Experimental results

- Sc6Ni16Al7 (Fm-3m, Mg6Cu16Si7 type): unit cell (measured) a = 12.16 Å
- Sn3(OH)2OSO4 (orthorhombic): unit cell (measured) a = 13.02 Å
- Ti0.97Mo0.03H1.6 (γ (fcc hydride), 298 K): unit cell (measured) a = 4.442 Å
- Ca(H2PO2)2 (monoclinic): unit cell (measured) a = 15.08 Å, b = 5.66 Å, c = 6.73 Å
- CaAl4 (I4/mmm, BaAl4 type): unit cell (measured) a = 4.358 Å, c = 11.092 Å
- TlPbI3: unit cell (measured) a = 4.625 Å, b = 14.885 Å, c = 11.857 Å
- Fe3O4 (Fd-3m, film, spinel, Fe-rich evaporated film, same as bulk): unit cell (measured) a = 8.391 Å
- YTc2 (P63/mmc, MgZn2 type (C14)): unit cell (measured) a = 5.373 Å, c = 8.847 Å
- Cu5Si (A13): unit cell (measured) a = 6.21 Å
- KAlSi3O8 (maximum microcline, authigenic, Pontiskalk, Al/Si order index 86%): unit cell (measured) a = 8.573 Å, b = 12.962 Å, c = 7.219 Å
- CuTe (vulcanite): unit cell (measured) c = 6.946 Å
- AuCu3 (cubic): unit cell (measured) a = 3.76 Å
- InSb (F-43m, zincblende, 298 K): unit cell (measured) a = 6.474 Å
- NaAl11O17 (diaoyudaoite): unit cell (measured) a = 5.602 Å, c = 22.626 Å
- Na4CaAl12(PO4)8(OH)18(H2O)6 (wardite): unit cell (measured) a = 7.05 Å, c = 18.92 Å
- KCl (Fm-3m, NaCl type, 298 K): unit cell (measured) a = 6.294 Å
- TbRh4B4 (P42/nmc, CeCo4B4 type): unit cell (measured) a = 5.303 Å, c = 7.404 Å
- Bi2Te1.58S1.42 (R-3m, 200 K): unit cell (measured) a = 4.197 Å, c = 29.467 Å
- Lu3Co4Ge13 (Y3Co4Ge13 type): unit cell (measured) a = 8.694 Å
- NaZn13 (face-centred cubic): unit cell (measured) a = 12.284 Å
- GdMg5.05 (F-43m): unit cell (measured) a = 22.344 Å
- CuTe (vulcanite): unit cell (measured) c = 6.94 Å
- LiMgN (antifluorite type): unit cell (measured) a = 4.98 Å
- BeZrSi (P63/mmc, B8_2): unit cell (measured) a = 3.722 Å, c = 7.232 Å
- Bi2Pt (Pa-3, pyrite type): unit cell (measured) a = 6.68 Å
- PrCu2In (Fm-3m, MnCu2Al type): unit cell (measured) a = 6.757 Å
- MnCr2S4 (Fd-3m, H1_1 (spinel type)): unit cell (measured) a = 10.07 Å
- NbH2 (Fm-3m, fluorite type): unit cell (measured) a = 4.563 Å
- Ti5O9 (triclinic, 298 K): unit cell (measured) b = 7.127 Å
- Mn2Ce(AsO4)(OH)4 (retzian-(Ce), natural, Ce partly replaced by other rare earths): unit cell (measured) a = 5.67 Å, b = 12.03 Å, c = 4.863 Å
- Yb9.333(SiO4)6O2 (P63/m): unit cell (measured) a = 9.275 Å, c = 6.636 Å
- MnOOH (groutite (α)): unit cell (measured) a = 4.56 Å, b = 10.7 Å, c = 2.87 Å